Laboratory data

- TlHgAsS3 (christite, synthetic): monoclinic angle β (experimental) 96.71 °
- ZnK4(P3O9)2(H2O)6 (originally described as tetrahydrate): monoclinic angle β (experimental) 124.41 °